Reported measurements

composition, source, Curie-Weiss temperature [K]
"Co1.22Zn0.78SnO4 (Fd-3m, spinel, fit 90-1200 K)", measured, -45
Co, measured, 1400
"CoRh2O4 (Fd-3m, spinel)", measured, -31
"Ge0.96Mn0.04Te (polycrystal, 1.2e+21 carriers per cm³, rhombohedrally distorted NaCl)", measured, 17
GdIr2Si2, measured, -4
"MnO2 (Fd-3m, λ (spinel type), Li removed by acid leaching)", measured, -104
"SrFe4Sb12 (Im-3, filled skutterudite, Curie-Weiss fit above 200 K)", measured, 53
Cs2NaDyCl6 (fit 11-90 K), measured, -4.07
"NdSb (Fm-3m, NaCl type)", measured, -3
Nd, measured, -16
"Pd0.942Mn0.058 (polycrystal, fit up to 40 K)", measured, 1.7
GdB4 (fit 82-300 K), measured, -50
KO2 (II (tetragonal CaC2 type)), measured, -18
"Ho (P63/mmc, hcp, polycrystal or directional average)", measured, 83
"CeIn3 (Pm-3m, AuCu3 type)", measured, -64
GdBa2Cu3O6.2 (ceramic), measured, -3
MnF2 (fit from 76 to 295 K), measured, -97
"TbNiSi (Pnma, TiNiSi type)", measured, -2
UBe13 (high-temperature Curie-Weiss fit), measured, -53
NdP, measured, 9.05
YMn2Ge2, measured, 385
"DyNiGe (Pnma, TiNiSi type)", measured, -8.2
Cr(NH3)2SO4, measured, -32
Ag5Fe3F14 (powder), measured, -172
"YbFe4Sb12 (Im-3, filled skutterudite)", measured, 40
Fe, measured, 1101
U3O8 (corrected for diamagnetism), measured, -170
CeNi2Sn2 (CaBe2Ge2 type), measured, -5
"UBe13 (Fm-3c, NaZn13 type)", measured, -70
"Ho0.95Y0.05Rh2Si2 (Curie-Weiss fit above 50 K, along [110])", measured, -7.6
"Co0.4Zn0.6Al2O4 (Fd-3m, spinel)", measured, -3
NiF2 (tetragonal), measured, -115.6